[experimental] Cr2TiS4 (C2/m): magnetic order = antiferromagnetic
[experimental] Pb2FeReO6 (I4/m, tetragonal double perovskite): magnetic order = ferrimagnetic